compound	linear thermal expansion coefficient (experimental) [10⁻⁶/K]
VO2 (P42/mnm, rutile, high-temperature, along a, 339 to 360 K)	4.87
VC (cubic)	7.2
ZnTe (sphalerite, 283 K)	8.19
Ni	12.96
Al (99.5% purity (1350 aluminum), 223 to 293 K)	21.8
Mg2SiO4 (forsterite, along b, 100 K)	3.3
Cu (fcc, 298 to 373 K)	16.8
Cr (1373 to 1863 K)	19.4
Hf	5.8
N2 (solid, 5 K)	12.5
Al2O3 (sapphire, (01-12) oriented substrate, 293 to 1273 K)	9.2
InAs (F-43m, sphalerite, 300 K)	4.7
CsLa2Ti2NbO10 (P4/mmm, powder, Dion-Jacobson layered perovskite, tetragonal, average over the axes, 313 to 1073 K)	11.9
Pb (500 K)	33.3
BeO (ceramic, not stated whether mean up to T, 773 K)	7.7
CdS (P63mc, wurtzite, in the basal plane, 293 K)	4.3
ZrC (ceramic, face-centred cubic)	6.74
Os (in the basal plane, 400 K)	4.16
CdF2 (Fm-3m, fluorite, 298 K)	21
ZnO	4
MgAl2O4 (Fd-3m, spinel)	8.8
MgZr4(PO4)6 (ceramic, NZP type, bulk, 298 to 773 K)	2.3
CeC2 (293 to 1273 K)	9.9
Zn (polycrystal, isotropic)	29.8
W (300 to 2023 K)	5.2
Ni (polycrystal, commercial purity, 99.6% Ni, wrought, 293 to 373 K)	13.3
Sn (400 K)	24.2
LiNbO3 (along a)	21.2
Mg2SiO4 (polycrystal, forsterite, 373 to 473 K)	9.4
LiI (298 K)	59.3
MoSi2 (1773 K)	9
SiC (along a)	4.3